Experimental results

C (Fd-3m, at 760 nm, diamond, 289 K) was studied experimentally, and its refractive index equals 2.4024.
K2Pt(NO2)2Br2(H2O) (at 589 nm, greatest principal value, 298 K) was studied experimentally, and its refractive index equals 1.757.
As measured, Ca4Na2Al4(PO4)4O2F6(H2O)5 (at 589 nm, morinite, least principal value) is found to have a refractive index of 1.551.
Sc2OSiO4 (at 589 nm, greatest principal value) was studied experimentally, and its refractive index equals 1.85.
Be3Al2Si6O18 (at 589 nm, beryl (emerald), natural emerald, Cr-bearing, typical value, along c) was studied experimentally, and its refractive index equals 1.577.
YCa4O(BO3)3 (at 1061 nm, Nd-doped, greatest principal value) was studied experimentally, and its refractive index equals 1.7256.
As measured, RbI (wavelength region 1-8 um, derived from dielectric constant) is found to have a refractive index of 1.62.
ZnTe (film, at 700 nm, evaporated layer) was studied experimentally, and its refractive index equals 2.98.
Na2Ca(CO3)2 (at 589 nm, zemkorite, natural, K-bearing, along c) was studied experimentally, and its refractive index equals 1.513.
As measured, Si (at 7000 nm) is found to have a refractive index of 3.419.
As measured, (Al2O3)4(H2O) (at 589 nm, akdalaite, in the basal plane) is found to have a refractive index of 1.747.
As measured, ZrO2 (at 589 nm, monoclinic, greatest principal value) is found to have a refractive index of 2.2.
KCl (Fm-3m, at 10600 nm, NaCl type) was studied experimentally, and its refractive index equals 1.45.
As measured, KCr(SO4)2(H2O)12 (at 718 nm, alum, relative to air, 279 to 290 K) is found to have a refractive index of 1.4764.
Al2SiO5 (Pnma, at 589 nm, sillimanite, 0.021 Fe per formula unit, middle principal value) was studied experimentally, and its refractive index equals 1.6609.
Ta2O5 (film, at 700 nm) was studied experimentally, and its refractive index equals 2.13.
CaWO4 (at 589 nm, scheelite, in the basal plane) was studied experimentally, and its refractive index equals 1.918.
As measured, Mg6Fe2(CO3)(OH)16(H2O)4 (P63/mmc, at 589 nm, pyroaurite-2H, in the basal plane) is found to have a refractive index of 1.573.
As measured, GaP (F-43m, at 550 nm, zincblende, near band-gap wavelength) is found to have a refractive index of 3.4.
As measured, Cr (at 620 nm) is found to have a refractive index of 3.48.
As measured, Al (at 539.1 nm) is found to have a refractive index of 0.944.
As measured, AlN (P63mc, film, at 532 nm, wurtzite, ALD polycrystalline film on Si (100)) is found to have a refractive index of 1.967.
As measured, K2HfF6 (at 589 nm, least principal value) is found to have a refractive index of 1.449.
As measured, Bi2O3 (at 632.8 nm) is found to have a refractive index of 2.6.